Experimental results

- Se (γ, hP3, 298 K): unit cell (measured) a = 4.365 Å, c = 4.958 Å